Reported measurements

By experiment, one obtains for Pb2ScNbO6 (perovskite, relaxor, permittivity maximum) a ferroelectric Curie temperature of 90 °C. By experiment, one obtains for Sr0.73Ba0.27Nb2O6 (approximate) a ferroelectric Curie temperature of 47 °C. Measurements on PbZr0.44Ti0.44Nb0.08Zn0.02Sn0.02O3 (ceramic, perovskite, 0.5 wt.% MnO2 added) yield a ferroelectric Curie temperature of 320 °C. Measurements on K0.55Na0.45NbO3 (ceramic, with KCN sintering additive, 92.5% dense, on heating) yield a ferroelectric Curie temperature of 400 °C.